{"formula": "Fe (hcp, high-pressure phase, extrapolated to zero pressure)", "source": "experimental", "volume thermal expansion coefficient [10⁻⁶/K]": 52.9}
{"formula": "CaMg(CO3)2 (R-3, dolomite)", "source": "experimental", "volume thermal expansion coefficient [10⁻⁶/K]": 35}